{"formula": "Zr0.85Nb0.15Ni2Ga (Fm-3m, powder, Heusler, 300 K)", "source": "lab-measured", "unit cell": "a = 6.07 Å"}
{"formula": "Ni12P5 (I4/m, LT, Ni12P5 type)", "source": "lab-measured", "unit cell": "c = 5.07 Å"}
{"formula": "RbLaF4 (tetragonal)", "source": "lab-measured", "unit cell": "a = 8.11 Å, c = 6.5 Å"}
{"formula": "H2O (P42/nmc, ice VI, high-pressure phase held at 1 atm, 98 K)", "source": "lab-measured", "unit cell": "a = 6.27 Å, c = 5.79 Å"}
{"formula": "NH4CN (P42/mcm)", "source": "lab-measured", "unit cell": "a = 4.16 Å, c = 7.6 Å"}
{"formula": "Pt2MnAl (L21, some L10 also present, 298 K)", "source": "lab-measured", "unit cell": "a = 6.24 Å"}
{"formula": "NaAlSiO4 (polycrystal, calcium ferrite type, quenched to ambient pressure, 298 K)", "source": "lab-measured", "unit cell": "c = 2.73 Å"}
{"formula": "MgTe (P63mc, wurtzite)", "source": "lab-measured", "unit cell": "a = 4.52 Å, c = 7.33 Å"}
{"formula": "CoTe (P63/mmc, NiAs type, nominal composition)", "source": "lab-measured", "unit cell": "c = 5.38 Å"}
{"formula": "(NH4)2HPO4 (phosphammite)", "source": "lab-measured", "unit cell": "a = 8.03 Å, b = 6.68 Å, c = 11.02 Å"}
{"formula": "Cu2ZnSnS4 (I-4, kesterite)", "source": "lab-measured", "unit cell": "a = 5.44 Å, c = 10.88 Å"}
{"formula": "ZrCo2 (Fd-3m, C15)", "source": "lab-measured", "unit cell": "a = 6.95 Å"}
{"formula": "CuPbAsO4OH (duftite)", "source": "lab-measured", "unit cell": "a = 7.81 Å, b = 9.19 Å"}
{"formula": "LaF3 (powder, tysonite)", "source": "lab-measured", "unit cell": "c = 7.35 Å"}
{"formula": "CuBr (P63mc, wurtzite (B4), 664 to 743 K)", "source": "lab-measured", "unit cell": "a = 4.06 Å, c = 6.66 Å"}
{"formula": "Ag2CdSnSe4 (orthorhombic)", "source": "lab-measured", "unit cell": "b = 7.37 Å"}
{"formula": "RbBiGeS4 (monoclinic)", "source": "lab-measured", "unit cell": "a = 6.59 Å, b = 6.86 Å, c = 17.98 Å"}
{"formula": "Mg3Si2O5(OH)4 (P31m, lizardite, natural serpentinite sample)", "source": "lab-measured", "unit cell": "c = 7.34 Å"}
{"formula": "Lu(Fe0.75Mo0.25)12 (I4/mmm, ThMn12 type)", "source": "lab-measured", "unit cell": "a = 8.54 Å, c = 4.8 Å"}
{"formula": "CrSi2 (hexagonal)", "source": "lab-measured", "unit cell": "c = 6.35 Å"}
{"formula": "KBe2BO3F2", "source": "lab-measured", "unit cell": "a = 4.43 Å, c = 18.74 Å"}
{"formula": "Sc2Sb4O9 (tetragonal)", "source": "lab-measured", "unit cell": "a = 10.05 Å, c = 8.54 Å"}
{"formula": "Tb2O3 (hexagonal high-temperature form)", "source": "lab-measured", "unit cell": "a = 3.84 Å, c = 6.13 Å"}
{"formula": "Gd2SiO5", "source": "lab-measured", "unit cell": "a = 9.11 Å"}
{"formula": "Ba2FeReO6 (Fm-3m, powder, cubic double perovskite)", "source": "lab-measured", "unit cell": "a = 8.05 Å"}
{"formula": "Lu2Ge3 (P6/mmm, AlB2 type)", "source": "lab-measured", "unit cell": "a = 3.83 Å, c = 4.05 Å"}
{"formula": "Pb2Te3O8 (orthorhombic, axis setting with a = 714, b = 1877 pm)", "source": "lab-measured", "unit cell": "c = 19.49 Å"}
{"formula": "EuSm2Te4 (rhombohedral EuEr2Te4 type)", "source": "lab-measured", "unit cell": "a = 7.73 Å, c = 11.9 Å"}
{"formula": "In2Te3 (F-43m, α, ordered zincblende superstructure)", "source": "lab-measured", "unit cell": "a = 18.5 Å"}
{"formula": "TiAl3", "source": "lab-measured", "unit cell": "a = 5.43 Å, c = 8.58 Å"}
{"formula": "MnTe2 (cubic)", "source": "lab-measured", "unit cell": "a = 6.95 Å"}
{"formula": "Sb (hexagonal axes)", "source": "lab-measured", "unit cell": "a = 4.29 Å, c = 11.25 Å"}